compound & method & density [g/cm³] \\
\hline
Tl3AsSe3 (R3m) & experiment & 7.7 \\
Al3(OH)3(PO4)2(H2O)5 (Pnma, wavellite, calculated from cell) & experiment & 2.37 \\